Values from experiment

- Lu2Fe17 (P63/mmc, Th2Ni17 type, X-ray density): density (measured) 8.535 g/cm³
- ZnS (β, 300 K): density (measured) 4.09 g/cm³
- Mn2(AsO4)(OH) (Pnnm, eveite, X-ray density): density (measured) 3.73 g/cm³
- Ta (rounded value, 298 K): density (measured) 16.6 g/cm³